As measured, PuCoGa5 (tetragonal) is found to have a superconducting temperature of 18.5 K.
As measured, Tl1.51Ba2CaCu2O7.32 (tetragonal, as-quenched, prepared in gold foil) is found to have a superconducting temperature of 80 K.
Nb0.75Zr0.25 (zero field) was studied experimentally, and its superconducting temperature equals 11 K.
As measured, Ba2Ca4Cu5O12 is found to have a superconducting temperature of 90 K.
As measured, Tl2Ba2CaCu2O8 (approximate) is found to have a superconducting temperature of 105 K.
As measured, RuSr2GdCu2O8 (M-1212) is found to have a superconducting temperature of 35 K.
As measured, Ga0.7Pt0.3 (C1) is found to have a superconducting temperature of 2.9 K.
As measured, TlBa2Ca3Cu4O11 (1234, ideal formula) is found to have a superconducting temperature of 122 K.
As measured, YGe2 (Cc (ThSi2 type)) is found to have a superconducting temperature of 3.8 K.
Rh2Ca was studied experimentally, and its superconducting temperature equals 6.4 K.
MgB2 (polycrystal, ex-situ 14-filament tape, no SiC, 14.57 at.% O) was studied experimentally, and its superconducting temperature equals 36.5 K.
Cd was studied experimentally, and its superconducting temperature equals 0.57 K.
Mo3Ga (Pm-3n, A15) was studied experimentally, and its superconducting temperature equals 0.8 K.
Hg0.8Tl0.2Ba2CuO4.446 (ceramic, onset, oxygen annealed) was studied experimentally, and its superconducting temperature equals 98 K.
Nb3Rh0.5Pt0.5 (Pm-3n, Cr3Si type) was studied experimentally, and its superconducting temperature equals 6.25 K.
HgBa2Ca2Cu3O8 (Hg-1223, optimal doping) was studied experimentally, and its superconducting temperature equals 133 K.